Laboratory data

AgFe3(SO4)2(OH)6 (R-3m, argentojarosite) | lab-measured | density 3.66 g/cm³
Ca2(IO3)2(CrO4) (P21/c, dietzeite) | lab-measured | density 3.698 g/cm³
KMgF3 (perovskite) | lab-measured | density 3.15 g/cm³
Al2O3 (ceramic, sintered, typical engineering grade) | lab-measured | density 4 g/cm³
Be3Al2Si6O18 (beryl, emerald, Cr-coloured) | lab-measured | density 2.71 g/cm³
V6O13 (monoclinic) | lab-measured | density 3.9 g/cm³
Al2(PO4)(OH)3 (augelite) | lab-measured | density 2.7 g/cm³
KAlSi3O8 (C2/m, orthoclase, 298 K) | lab-measured | density 2.57 g/cm³
Sr(Cr0.5W0.5)O3 (perovskite-type) | lab-measured | density 7.041 g/cm³
Rb2CdGe3S8 (orthorhombic, calculated from X-ray cell) | lab-measured | density 3.313 g/cm³
TiC0.6 (NaCl type) | lab-measured | density 4.57 g/cm³
SiO2 (P42/mnm, stishovite, ambient conditions) | lab-measured | density 4.28 g/cm³